Reported measurements

composition	piezoelectric coefficient e14 (measured) [C/m²]
InAs (cubic, magnitude only)	0.045
InP (F-43m, zincblende, magnitude only)	0.04